By experiment, one obtains for LiRbZnS2 (tetragonal) a unit cell of a = 4.046 Å, c = 13.537 Å.

Measurements on Cu3.39Fe0.61S4 (nukundamite) yield a unit cell of a = 3.78 Å, c = 11.2 Å.

Measurements on NaNO2 (435 K) yield a unit cell of a = 3.65 Å, b = 5.65 Å, c = 5.36 Å.

Measurements on CuGaSSe (chalcopyrite) yield a unit cell of a = 5.478 Å, c = 10.718 Å.

By experiment, one obtains for RbNp2(PO4)3 (R-3c, powder, NZP type (β), rhombohedral) a unit cell of a = 9.113 Å, c = 25.68 Å.

By experiment, one obtains for PrO1.83 (fcc) a unit cell of a = 5.469 Å.

By experiment, one obtains for Na2S (orthorhombic, form obtained at high temperature, approximate cell) a unit cell of a = 15.94 Å, b = 16 Å, c = 16.18 Å.

Measurements on Ag3Pb6(Sb8Bi3)S24 (holubite, monoclinic) yield a unit cell of a = 19.374 Å, b = 13.201 Å, c = 8.651 Å.

By experiment, one obtains for La1.85Sr0.15Cu0.95Ni0.05O4 (powder, tetragonal) a unit cell of a = 3.776 Å, c = 13.208 Å.

By experiment, one obtains for CuCe3SiS7 (hexagonal) a unit cell of c = 5.763 Å.

By experiment, one obtains for SrTiO3 (perovskite, cubic or pseudocubic cell) a unit cell of a = 3.92 Å.

By experiment, one obtains for Ca(NH3)6Br2 (J1_1 type) a unit cell of a = 10.73 Å.

By experiment, one obtains for Sr2PdO3 (powder) a unit cell of a = 3.977 Å, b = 3.53 Å, c = 12.82 Å.

Measurements on Mg2Ge (Fm-3m, CaF2 type) yield a unit cell of a = 6.36 Å.

By experiment, one obtains for InS (InS type, Pmnn setting) a unit cell of a = 3.94 Å, b = 4.44 Å, c = 10.64 Å.

By experiment, one obtains for ThRh3 (Pm-3m, polycrystal, AuCu3 type, about 2% off stoichiometry, Rh-poor, 298 K) a unit cell of a = 4.11 Å.

Measurements on UBe13 (cubic) yield a unit cell of a = 10.25 Å.

Measurements on PbMn8O16 (I4/m, coronadite) yield a unit cell of a = 9.84 Å, c = 2.85 Å.

Measurements on Cu2Sb (tetragonal) yield a unit cell of a = 4 Å, c = 6.092 Å.

Measurements on CaBi(CO3)OF (P4/nmm, kettnerite) yield a unit cell of a = 3.79 Å, c = 13.59 Å.

By experiment, one obtains for OsSe2 (Pa-3, C2 (pyrite type)) a unit cell of a = 5.94 Å.

By experiment, one obtains for Cd3Pb2(SeO3)4I2(H2O) (monoclinic) a unit cell of a = 11.2 Å, b = 5.439 Å, c = 16.649 Å.

By experiment, one obtains for MgB2 (polycrystal, in situ reacted in iron-sheathed tape, along c) a unit cell of c = 3.525 Å.

By experiment, one obtains for RhO2 (P42/mnm, rutile) a unit cell of a = 4.486 Å, c = 3.088 Å.

By experiment, one obtains for Na7Th6F31 (R-3, Na7Zr6F31 type, rhombohedral, hexagonal axes, along a) a unit cell of a = 14.96 Å.

Measurements on Pr2SiO4Te (β, monoclinic) yield a unit cell of a = 9.899 Å, b = 6.48 Å, c = 8.707 Å.

Measurements on LiMgBO3 (monoclinic) yield a unit cell of b = 8.885 Å.

Measurements on K1.32ZrSi3O9(H2O)1.5(H3O)0.69 (R32, hilairite type, K-exchanged hilairite, 90 C exchange, 298 K) yield a unit cell of a = 10.678 Å, c = 7.944 Å.

Measurements on BaFe2Se3 yield a unit cell of a = 11.878 Å, b = 5.447 Å, c = 9.16 Å.

By experiment, one obtains for Li0.16La0.62TiO3 (powder, orthorhombic perovskite, Cmmm) a unit cell of a = 7.731 Å, b = 7.752 Å, c = 7.784 Å.

By experiment, one obtains for Th2S3 (Sb2S3 type) a unit cell of a = 10.99 Å, b = 10.85 Å, c = 3.96 Å.

Measurements on BeS (F-43m, zinc blende, 298 K) yield a unit cell of a = 4.863 Å.